Values from experiment

Experiment gives Se (trigonal) a Debye temperature of 135 K. Experiment gives In a Debye temperature of 108 K. Experiment gives Hg (solid, calorimetric) a Debye temperature of 97 K. Experiment gives KBr (from measurements near half the Debye temperature) a Debye temperature of 192 K. Experiments find that I8Sb8Ge38 (type-I clathrate, diffraction) has a Debye temperature of 185 K. Experiment gives As2O3 (Debye fit near T = 0.3 theta, calorimetric) a Debye temperature of 140 K. Experiment gives Ag2Te (P2/m, α, monoclinic, 80 K) a Debye temperature of 150 K. Experiments find that Sb2Te3 (R-3m, trigonal, 80 K) has a Debye temperature of 160 K. Experiments find that In (calorimetric) has a Debye temperature of 100 K. Experiment gives La (α) a Debye temperature of 142 K. Experiment gives As2O5 (from measurements near half the Debye temperature) a Debye temperature of 240 K. Experiment gives ZnO a Debye temperature of 415 K. Experiments find that Al (from T^3 law at one temperature, calorimetric, 32.4 K) has a Debye temperature of 398 K. Experiment gives FeCr2S4 (Fd-3m, cubic spinel, Moessbauer Debye temperature) a Debye temperature of 250 K. Experiments find that LiF (from low-temperature T^3 dependence, calorimetric) has a Debye temperature of 730 K. Experiments find that U (α, orthorhombic, calorimetric) has a Debye temperature of 160 K.